As measured, Pd (calorimetric) is found to have a Debye temperature of 271 K.
Li (at T about half the Debye temperature, calorimetric) was studied experimentally, and its Debye temperature equals 420 K.
Cu (Debye fit to specific heat over the temperature range, calorimetric, 14 to 773 K) was studied experimentally, and its Debye temperature equals 315 K.
As measured, Ti0.85Mo0.15 (β (bcc)) is found to have a Debye temperature of 295 K.
As measured, V (Im-3m, bcc, low-temperature limit, high-purity sample, calorimetric) is found to have a Debye temperature of 397.2 K.
Li (Debye fit where heat capacity is half the Dulong-Petit value, calorimetric) was studied experimentally, and its Debye temperature equals 400 K.
Sn (white, fitted to heat capacity near half the Dulong-Petit value, calorimetric) was studied experimentally, and its Debye temperature equals 170 K.
CoSe2 (calorimetric) was studied experimentally, and its Debye temperature equals 340 K.
As measured, NaCl is found to have a Debye temperature of 310 K.
As measured, Pd (from data near half the Debye temperature, calorimetric) is found to have a Debye temperature of 275 K.
Dy (P63/mmc, hcp) was studied experimentally, and its Debye temperature equals 172 K.
As measured, Zr3Rh (amorphous, calorimetric) is found to have a Debye temperature of 191 K.
YbB6 (diffraction) was studied experimentally, and its Debye temperature equals 450 K.
As measured, Pb0.884Cd0.116Te (Fm-3m, rocksalt, overall, from mean square displacements, diffraction) is found to have a Debye temperature of 130.1 K.
Te (hexagonal, 300 K) was studied experimentally, and its Debye temperature equals 129 K.
As measured, TeO2 (tetragonal, low-temperature limit, from 0.06-0.28 K heat capacity, calorimetric) is found to have a Debye temperature of 232 K.
As measured, Sn (I41/amd, white, fit where heat capacity is half the Dulong-Petit value, calorimetric) is found to have a Debye temperature of 170 K.
As measured, Th (from specific heat at T near half the Debye temperature, calorimetric) is found to have a Debye temperature of 140 K.
Nd (elastic, 0 K) was studied experimentally, and its Debye temperature equals 163 K.
Mo (fit at T near theta/2, calorimetric) was studied experimentally, and its Debye temperature equals 375 K.
As measured, NbSi2 (calorimetric) is found to have a Debye temperature of 579 K.
Gd (Debye fit near T/theta = 0.3, calorimetric) was studied experimentally, and its Debye temperature equals 160 K.
As measured, Zn (at T about half the Debye temperature, calorimetric) is found to have a Debye temperature of 250 K.
As measured, Ge (pure) is found to have a Debye temperature of 374 K.